Laboratory data

Measurements on Mn0.98Fe1.86O4 (cubic, 298 K) yield a magnetic anisotropy constant of -0.0028 MJ/m³. By experiment, one obtains for BaCo1.85Fe16.2O27 (uniaxial Ku1, 300 K) a magnetic anisotropy constant of -0.4 MJ/m³. Measurements on Fe0.1Co0.4Ni0.5 (293 K) yield a magnetic anisotropy constant of -0.0072 MJ/m³. Measurements on Co0.04Fe2.96O4 (K1, 130 K) yield a magnetic anisotropy constant of 0.256 MJ/m³. Measurements on Fe0.877Ga0.123 (K1, approximate) yield a magnetic anisotropy constant of 0.055 MJ/m³. By experiment, one obtains for Fe3O4 (Fd-3m, magnetite, 298 K) a magnetic anisotropy constant of -0.011 MJ/m³. Measurements on CrI3 (P3112, K1, 1.5 K) yield a magnetic anisotropy constant of 0.31 MJ/m³. Measurements on MnBi (hexagonal, K1, easy axis along c, along c, 293 K) yield a magnetic anisotropy constant of 0.89 MJ/m³. Measurements on FeNi (P4/mmm, L1_0, 298 K) yield a magnetic anisotropy constant of 1.3 MJ/m³. By experiment, one obtains for Ni0.76Fe2.16O4 (77 K) a magnetic anisotropy constant of -0.0042 MJ/m³. By experiment, one obtains for Mn1.0Fe1.9O4 (293 K) a magnetic anisotropy constant of -0.0033 MJ/m³. By experiment, one obtains for CuFe2O4 (spinel, 77 K) a magnetic anisotropy constant of -0.02 MJ/m³. Measurements on Co (hcp, uniaxial Ku, bulk value) yield a magnetic anisotropy constant of 0.4 MJ/m³. Measurements on LaCo5 (P6/mmm, CaCu5 type, Ku, easy axis c) yield a magnetic anisotropy constant of 6.5 MJ/m³. By experiment, one obtains for LaCo5 (P6/mmm, CaCu5 type) a magnetic anisotropy constant of 5 MJ/m³. By experiment, one obtains for BaZnFe17O27 (W-type, K1, 293 K) a magnetic anisotropy constant of 0.24 MJ/m³. By experiment, one obtains for Co77Cr23 (P63/mmc, film, hcp, 100 nm thick film, 298 K) a magnetic anisotropy constant of 0.0609 MJ/m³. By experiment, one obtains for Fe0.7Co0.3 (K1, 293 K) a magnetic anisotropy constant of 0.0102 MJ/m³. Measurements on PrRu2Si2 (easy axis c) yield a magnetic anisotropy constant of 59 MJ/m³. By experiment, one obtains for Fe2O3 (powder, γ, acicular recording particles) a magnetic anisotropy constant of -0.00464 MJ/m³. By experiment, one obtains for Fe3O4 (magnetite, 298 K) a magnetic anisotropy constant of -0.011 MJ/m³. By experiment, one obtains for Fe3O4 (Fd-3m, magnetite, 298 K) a magnetic anisotropy constant of -0.012 MJ/m³. By experiment, one obtains for NiFe2O4 (K1, cubic) a magnetic anisotropy constant of -0.0065 MJ/m³. By experiment, one obtains for Fe3Sn (powder, magnitude only; easy-plane anisotropy, oriented powder) a magnetic anisotropy constant of 1.8 MJ/m³.